Measured properties

[lab-measured] In2O3 (cubic): band gap = 2.8 eV